composition	hyperfine field (measured) [T]
Fe0.99Au0.01 (isolated Au impurity in ferromagnetic Fe, for Au, 11 K)	126
Y2Co14B (4f site (line at 21.2 MHz), for Y)	10
SrFeO3 (cubic perovskite, for Fe, 4 K)	33
Ni0.99Au0.01 (dilute Au in Ni, quenched from 1173 K, for Au, 16 K)	29
FeGe (monoclinic, FeIII site, for Fe, 0 K)	12
Fe3O4 (magnetite, octahedral B site, bulk, approximate, for Fe)	46
GdAg (Pm-3m, polycrystal, CsCl type, dilute Ce-140 impurity probe at Gd site, for Ce, 80 K)	20
Fe (Im-3m, film, α, sharp sextet, 87 nm thick laser-deposited film, for Fe)	33
Co (dilute Fe-57 impurity in Co foil, for Fe, 298 K)	31
La0.5Ca0.5FeO2.75 (octahedral site, second of two components, for Fe, 295 K)	52
GdCo1.4Fe2.6B (2c site, for Fe, 298 K)	18
Tb3Fe5O12 (garnet, tetrahedral d site, for Fe, 500 K)	27
Fe2O3 (powder, ε, octahedral site Fe3, for Fe, 298 K)	40
YCo11.8Fe0.2B6 (18g site, for Fe, 4.2 K)	3.6
Ho (for Ho, 4.2 K)	726
FeOOH (δ' (feroxyhite), tetrahedral Fe3+, for Fe, 298 K)	39